Values from experiment

## U (α)
Lab-measured results
superconducting temperature: 0.23 K

## GdBa2Cu3O7 (ceramic, YBa2Cu3Oz type, oxygen content not determined)
Lab-measured results
superconducting temperature: 87 K

## ErRh4B4 (re-entrant, upper transition; normal again below about 1 K)
Lab-measured results
superconducting temperature: 8.7 K

## UCo
Lab-measured results
superconducting temperature: 1.22 K

## MoN (Fm-3m, film, B1 (NaCl type), epitaxial, stoichiometric, reactive dc sputtered, approximate)
Lab-measured results
superconducting temperature: 11 K

## Ga (film, depends on film formation temperature)
Lab-measured results
superconducting temperature: 7.2 K

## In (film, ultrathin film between insulating layers, cryogenically quenched)
Lab-measured results
superconducting temperature: 4.5 K

## Tl2Ba2CaCu2O8 (powder, O8-delta, oxygen reduced by Ar anneal at 600 C)
Lab-measured results
superconducting temperature: 85 K

## Hg0.8Tl0.2Ba2CaCu2O6.941 (ceramic, oxygen annealed)
Lab-measured results
superconducting temperature: 107 K

## CePt3Si (resistive transition, bulk transition lower)
Lab-measured results
superconducting temperature: 0.7 K

## Tb1.2Mo6Se8 (Chevrel phase, rhombohedral)
Lab-measured results
superconducting temperature: 5.7 K

## RbDy2Fe4As4O2 (I4/mmm, 12442)
Lab-measured results
superconducting temperature: 34 K

## Ru3Si2Y (hP12)
Lab-measured results
superconducting temperature: 3.51 K

## HgMg3 (hP8 (Na3As type))
Lab-measured results
superconducting temperature: 0.17 K

## Bi2Sr2CaCu2O8 (not annealed)
Lab-measured results
superconducting temperature: 90 K

## Cr (film, maximum reported for thin films)
Lab-measured results
superconducting temperature: 1.52 K

## CaPd2P2 (I4/mmm, ThCr2Si2 type)
Lab-measured results
superconducting temperature: 1 K

## Ba0.1La1.9CuO4 (Ba content approximate, about 0.1)
Lab-measured results
superconducting temperature: 35 K

## Ta5Nb25Hf25Re10Ti35 (Im-3m, bcc, arc-melted, nominal composition)
Lab-measured results
superconducting temperature: 3.95 K

## Ir2Th (Fd-3m, C15)
Lab-measured results
superconducting temperature: 6.5 K

## Tl0.5Bi0.15Sr2Ca0.85Cr0.15Cu2O7 (film, 1212, zero resistance, epitaxial on LaAlO3, approximate Tl and Bi content)
Lab-measured results
superconducting temperature: 96.5 K

## Nb3Al (A15, off-stoichiometric, powder-in-tube wire from ball-milled powder annealed at 850 C, approximate)
Lab-measured results
superconducting temperature: 15.7 K

## Hf0.75Nb0.25
Lab-measured results
superconducting temperature: 6 K

## Nb3Sn (polycrystal, A15, midpoint, doped with 2 at.% Zr)
Lab-measured results
superconducting temperature: 17.3 K

## In0.50Tl0.50 (Fm-3m, fcc)
Lab-measured results
superconducting temperature: 2.52 K

## Ag0.438Hg0.562 (D8_1,2,3, complex bcc)
Lab-measured results
superconducting temperature: 0.64 K

## NbNi2Sn (Heusler)
Lab-measured results
superconducting temperature: 2.9 K

## Nb70Mo10Si20 (amorphous, melt-quenched amorphous alloy)
Lab-measured results
superconducting temperature: 4.8 K

## NbN (Fm-3m, film, cubic B1, 4 nm thick epitaxial film on M-plane sapphire, approximate)
Lab-measured results
superconducting temperature: 13 K

## Nb0.77Al0.23 (Pm-3n, A15, arc-melted)
Lab-measured results
superconducting temperature: 18.6 K

## PdSb (B8_1)
Lab-measured results
superconducting temperature: 1.5 K

## HgBa2CuO4 (Hg-1201, approximate, typical value)
Lab-measured results
superconducting temperature: 90 K